Laboratory data

CoPS3 by measurement -> Néel temperature 122 K
DyNi2B2C by measurement -> Néel temperature 11 K
La0.5Ca0.5MnO3 (CE-type, from ferromagnetic state on cooling) by measurement -> Néel temperature 135 K
ErMnO3 by measurement -> Néel temperature 79 K
BaMnF4 by measurement -> Néel temperature 29 K
V5Se8 by measurement -> Néel temperature 35 K
Fe2As by measurement -> Néel temperature 350 K
CrSBr (bulk, A-type) by measurement -> Néel temperature 132 K
UPt3 (approximate, weak antiferromagnetism) by measurement -> Néel temperature 5 K
GdVO4 (I41/amd) by measurement -> Néel temperature 2.5 K
RbFeBr3 (P63cm, powder, approximate) by measurement -> Néel temperature 5.5 K
Ce (P63/mmc, cph) by measurement -> Néel temperature 12 K
BiFeO3 (perovskite) by measurement -> Néel temperature 640 K
TbCrO3 (Pnma, Cr sublattice) by measurement -> Néel temperature 158 K
NdCu4Ag (F-43m, MgCu4Sn type) by measurement -> Néel temperature 4.3 K
TmRh4B4 (approximate) by measurement -> Néel temperature 0.6 K
LaCrO3 (orthorhombic distorted perovskite) by measurement -> Néel temperature 291 K
Ca3Ru2O7 (orthorhombic) by measurement -> Néel temperature 56 K
V2O3 (approximate; first-order transition from antiferromagnetic insulator to paramagnetic metal) by measurement -> Néel temperature 160 K
Tm (to c-axis modulated structure) by measurement -> Néel temperature 56 K
EuNiSi3 (I4/mmm, polycrystal, ThCr2Si2 type) by measurement -> Néel temperature 49 K
GdBa2Cu3O6.14 (powder, Gd ordering) by measurement -> Néel temperature 2.3 K
TlMnCl3 (α) by measurement -> Néel temperature 112 K
Fe0.548Co0.452Cl2(H2O)2 (upper of two magnetic transitions) by measurement -> Néel temperature 12 K